Fe2O3 (R-3c, hematite (α), for Fe, 300 K) | measured | hyperfine field 51.5 T